By experiment, one obtains for GaAs a static permittivity of 12.93.
By experiment, one obtains for CaNdAlO4 (ceramic, microwave frequency (GHz)) a static permittivity of 18.2.
Measurements on Pb2Bi4Ti5O18 (ceramic, five-layer Aurivillius, co-precipitation, 95% dense, 298 K) yield a static permittivity of 220.
By experiment, one obtains for Y2O3 (Ia-3, film, bixbyite, 20 nm insulator film) a static permittivity of 12.03.
Measurements on NiWO4 (epsilon11, at 5-500 kHz, along x1, 298 K) yield a static permittivity of 17.4.
By experiment, one obtains for AgGaSe2 (unclamped, along c) a static permittivity of 12.
Measurements on YAlO3 (microwave frequencies) yield a static permittivity of 16.
By experiment, one obtains for Bi0.51Na0.49Sc0.02Ti0.98O3 (ceramic, at 1 kHz) a static permittivity of 431.
Measurements on InSb (at 1 MHz, 298 K) yield a static permittivity of 17.7.
By experiment, one obtains for CaF2 (fluorite, at radio frequency) a static permittivity of 6.61.
Measurements on ZnS (F-43m, sphalerite, at 10^12 Hz) yield a static permittivity of 8.3.
By experiment, one obtains for MgWO4 (epsilon22 component, at 5-500 kHz, 298 K) a static permittivity of 18.